Values from experiment

Task: give the experimental result for MnSO4(H2O) (1.6 K).
Answer: magnetic order antiferromagnetic

Task: give the experimental result for NdPt4Ge12.
Answer: magnetic order antiferromagnetic

Q: What magnetic order has been measured for MnSiN2?
A: antiferromagnetic.

Q: What magnetic order has been measured for Fe0.8B0.2 (amorphous)?
A: ferromagnetic.

Q: What magnetic order has been measured for Er (helical spin order superposed in perpendicular plane)?
A: ferromagnetic.

Task: give the experimental result for La1.36Sr1.64Mn2O7.
Answer: magnetic order ferromagnetic

Task: give the experimental result for Pd3Mn (Pm-3m, L1_2 (Cu3Au type), ordered alloy, heat-treated under high pressure, with helical transverse component).
Answer: magnetic order ferromagnetic

Task: give the experimental result for UPd2Si2 (I4/mmm, ThCr2Si2 type, commensurate type-I ground state).
Answer: magnetic order antiferromagnetic

Task: give the experimental result for BiFeO3 (G-type, cycloidally modulated with 62 nm period).
Answer: magnetic order antiferromagnetic

Q: What magnetic order has been measured for Mn0.98CoGe1.02 (Pnma, polycrystal, TiNiSi type)?
A: ferromagnetic.

Task: give the experimental result for GdBa2Cu3O7 (Gd sublattice).
Answer: magnetic order antiferromagnetic

Q: What magnetic order has been measured for LaCoO3 (film, epitaxially strained film on LaAlO3, low temperature; not seen in bulk)?
A: ferromagnetic.

Task: give the experimental result for EuSe (Fm-3m, NaCl type, weakly antiferromagnetic, metamagnetic in applied field).
Answer: magnetic order antiferromagnetic

Task: give the experimental result for La0.72Sr0.28MnO3 (ceramic).
Answer: magnetic order ferromagnetic

Task: give the experimental result for TbP (Fm-3m, type II, moments parallel to k).
Answer: magnetic order antiferromagnetic

Task: give the experimental result for SrFe12O19 (magnetoplumbite).
Answer: magnetic order ferrimagnetic

Task: give the experimental result for La0.67Ca0.33MnO3.
Answer: magnetic order ferromagnetic

Task: give the experimental result for (Bi0.96Mn0.04)2Se3 (film).
Answer: magnetic order ferromagnetic

Task: give the experimental result for NdRu4As12 (filled skutterudite).
Answer: magnetic order ferromagnetic

Q: What magnetic order has been measured for Mn5Ge2 (low-temperature phase of undetermined structure, annealed at about 770 K)?
A: ferrimagnetic.

Task: give the experimental result for Co0.6Cr0.6Fe0.6Mn0.6Ni0.6O4 (Fd-3m, ceramic, spinel).
Answer: magnetic order ferrimagnetic

Task: give the experimental result for Ho0.2Tb0.8 (planar ferromagnet, helical at higher temperature).
Answer: magnetic order ferromagnetic

Task: give the experimental result for Fe2O3 (hematite (α), with weak parasitic ferromagnetism).
Answer: magnetic order antiferromagnetic

Q: What magnetic order has been measured for DyCr0.92Al0.08O3 (below 18 K; weakly ferromagnetic above)?
A: antiferromagnetic.

Q: What magnetic order has been measured for HoMn2 (Fd-3m, C15)?
A: antiferromagnetic.

Task: give the experimental result for FePd3 (Fm-3m, disordered fcc, atomically disordered).
Answer: magnetic order ferromagnetic

Task: give the experimental result for Fe2VO4.
Answer: magnetic order ferrimagnetic

Task: give the experimental result for UCuSb2.
Answer: magnetic order ferromagnetic

Task: give the experimental result for UP0.75S0.25 (Fm-3m, NaCl type, type IA below 20 K).
Answer: magnetic order antiferromagnetic

Task: give the experimental result for KCuF3 (I4/mcm, tetragonal polytype, I4/mcm).
Answer: magnetic order antiferromagnetic

Q: What magnetic order has been measured for DySb?
A: antiferromagnetic.

Task: give the experimental result for NdNiO3 (orthorhombic perovskite).
Answer: magnetic order antiferromagnetic